compound, source, unit cell
La2(SO4)3(H2O)9 (P63/m), measured, a = 11.009 Å
"Gd2Fe14B (P42/mnm, 298 K)", measured, c = 12.025 Å